Laboratory data

Researchers measured MnGeO3 (perovskite, to post-perovskite (CaIrO3-type), 1800 K) and found that its transition pressure is 60 GPa. Researchers measured Pb (298 K) and found that its transition pressure is 13.4 GPa. When FeOOH (goethite (α), to isostructural low-spin phase, first-order) is measured, the transition pressure is 45 GPa. Researchers measured NH4HSO4 (between modifications I and II, 313 K) and found that its transition pressure is 0.1196 GPa. When AlN (P63mc, wurtzite, to rocksalt, 300 K) is measured, the transition pressure is 22.9 GPa. Researchers measured Ca (Pm-3m, cP1, Po type (simple cubic), to tP8, 298 K) and found that its transition pressure is 119 GPa. When Fe2O3 (R-3c, hematite, to distorted perovskite, P-1, 298 K) is measured, the transition pressure is 54 GPa. When NaClO3 (I, to II, 443 K) is measured, the transition pressure is 1.27 GPa. Researchers measured Ca (Fm-3m, fcc, to bcc) and found that its transition pressure is 20 GPa. Researchers measured SiO2 (quartz, to coesite, nominal pressure on decompression, salt cell, 1273 K) and found that its transition pressure is 3.09 GPa. When SiO2 (quartz, to coesite, talc-boron nitride-pyrophyllite cell, 1673 K) is measured, the transition pressure is 3.75 GPa. When FeS (tetragonal, to orthorhombic, transformation complete, hexagonal phase also present before) is measured, the transition pressure is 7.4 GPa. Researchers measured SrCl2 (Fm-3m, fluorite, to PbCl2 type) and found that its transition pressure is 4 GPa. Researchers measured Fe3O4 (Fd-3m, magnetite, inverse spinel, approximate onset, sluggish, to orthorhombic CaTi2O4-type (structure uncertain)) and found that its transition pressure is 21 GPa. Researchers measured Li (oC40 (Li-VII), to oC24 (Li-VIII), 298 K) and found that its transition pressure is 86 GPa. Researchers measured Cs (to Cs-II, 300 K) and found that its transition pressure is 2.37 GPa. When Bi (to Bi-V, 300 K) is measured, the transition pressure is 7.7 GPa. Researchers measured Bi (first of three transitions seen on compression, 298 K) and found that its transition pressure is 2.55 GPa. When In (In-I (tI2), to In-II (oF4), 298 K) is measured, the transition pressure is 45 GPa. When RbBr (273 K) is measured, the transition pressure is 0.495 GPa. When InAs (F-43m, zincblende, to rock-salt, on loading) is measured, the transition pressure is 7 GPa. When PbO (P4/nmm, litharge, to orthorhombic distortion of the tetragonal structure) is measured, the transition pressure is 1 GPa. When MgSiO3 (clinoenstatite, decomposes to β-Mg2SiO4 + stishovite, 1673 K) is measured, the transition pressure is 16.5 GPa. Researchers measured SmS (Fm-3m, NaCl-type, black, to isostructural metallic gold phase) and found that its transition pressure is 0.65 GPa.